Researchers measured MoSe2 (2H) and found that its unit cell is a = 3.29 Å, c = 12.89 Å. Researchers measured DyBa2Cu3O6.98 (orthorhombic, 10 K) and found that its unit cell is a = 3.82 Å, b = 3.885 Å, c = 11.646 Å.